NaCa2Fe4Al3Si6O22(OH)2 (ferro-pargasite, 298 K) | experimental | monoclinic angle β 105 °
Ca3Co3.9Ru0.1O9 (ceramic, misfit-layered, nominal composition) | experimental | monoclinic angle β 98 °
Tl2CO3 (monoclinic) | experimental | monoclinic angle β 122 °
As2O3 (claudetite, 298 K) | experimental | monoclinic angle β 94 °
Rb1.8P8W24O88 (sub-cell; true cell A2/m has doubled b and c) | experimental | monoclinic angle β 114 °
Er2Rh3Ge5 (Lu2Co3Si5 type) | experimental | monoclinic angle β 92 °
PbAs2S4 (sartorite) | experimental | monoclinic angle β 90 °
(NH4)2UO2(NO3)4 | experimental | monoclinic angle β 108 °
Al(OH)3 (gibbsite) | experimental | monoclinic angle β 94 °
Nd2Te4O11 | experimental | monoclinic angle β 106 °
NaMn(PO4)(OH)(H2O)2 (ercitite) | experimental | monoclinic angle β 109 °
Rb2Ge4Se10 (monoclinic) | experimental | monoclinic angle β 93 °
Sr4Bi6Se13 | experimental | monoclinic angle β 91 °
Li4SiS4 (monoclinic) | experimental | monoclinic angle β 91 °
CaCO3(H2O)6 (ikaite) | experimental | monoclinic angle β 110 °
Na2SO3(H2O)7 | experimental | monoclinic angle β 94 °
Yb(PO3)3 | experimental | monoclinic angle β 97 °
Se4S2N4(SbF6)2 (295 K) | experimental | monoclinic angle β 98 °
ThTi2O6 (powder, brannerite) | experimental | monoclinic angle β 119 °
Co(NO3)2(H2O)6 | experimental | monoclinic angle β 113 °
KFe(SO4)2(H2O) (krausite) | experimental | monoclinic angle β 103 °
Pu (α (monoclinic), 294 K) | experimental | monoclinic angle β 102 °
(NH4)2Co(BeF4)2(H2O)6 | experimental | monoclinic angle β 107 °
Pu (beta, body-centered monoclinic, 463 K) | experimental | monoclinic angle β 92 °
NdCs(PO3)4 (type VI) | experimental | monoclinic angle β 100 °
Zn(N3)2(H2O)2.5 | experimental | monoclinic angle β 90 °
SiO2 (low tridymite) | experimental | monoclinic angle β 106 °
PdP2 (powder, C-centred cell setting (C2/c or Cc)) | experimental | monoclinic angle β 126 °
K6V2(PO4)4 | experimental | monoclinic angle β 122 °
Na4Cu3(B2P4O15(OH)2)(HPO4)2 (monoclinic) | experimental | monoclinic angle β 103 °
Ba(N3)2 | experimental | monoclinic angle β 100 °
Rb(VO)(H2O)Ga(PO4)2 | experimental | monoclinic angle β 104 °